Values from experiment

- Al2O3 (atomization enthalpy from thermochemical formation enthalpies): cohesive energy (experimental) 3081.9 kJ/mol
- Ta (Im-3m, bcc): cohesive energy (experimental) 781.26 kJ/mol
- P (atomisation enthalpy at 298 K, 298 K): cohesive energy (experimental) 314.6 kJ/mol
- Sc (sublimation enthalpy at 25 C, 298 K): cohesive energy (experimental) 377.8 kJ/mol
- Ir (enthalpy of atomisation, 298 K): cohesive energy (experimental) 690 kJ/mol
- Ta (enthalpy of atomisation at 298 K, 298 K): cohesive energy (experimental) 781 kJ/mol
- Si (enthalpy of atomisation at 298 K, not 0 K, 298 K): cohesive energy (experimental) 450 kJ/mol
- Li (Im-3m, bcc (W type), sublimation enthalpy): cohesive energy (experimental) 160.7 kJ/mol
- Gd (sublimation enthalpy at 25 C, 298 K): cohesive energy (experimental) 401.19 kJ/mol
- Cu (enthalpy of atomisation at 298 K, 298 K): cohesive energy (experimental) 339 kJ/mol
- Fe2O3 (298 K): cohesive energy (experimental) 2404.3 kJ/mol
- K (standard enthalpy of atomization at 298 K, 298 K): cohesive energy (experimental) 90 kJ/mol
- Al (sublimation enthalpy at 298.15 K, 298 K): cohesive energy (experimental) 333 kJ/mol
- Sc (formation enthalpy of gaseous atoms at 298 K, 298 K): cohesive energy (experimental) 389 kJ/mol
- Cu (enthalpy of atomization): cohesive energy (experimental) 339 kJ/mol
- Au (heat of sublimation): cohesive energy (experimental) 368.4 kJ/mol